{"formula": "Au (sublimation enthalpy)", "source": "experimental", "cohesive energy [kJ/mol]": 352}
{"formula": "Ag (standard enthalpy of atomisation)", "source": "experimental", "cohesive energy [kJ/mol]": 284.9}
{"formula": "Ho (0 K)", "source": "experimental", "cohesive energy [kJ/mol]": 302}
{"formula": "K (enthalpy of atomisation of the solid in its standard state)", "source": "experimental", "cohesive energy [kJ/mol]": 89.2}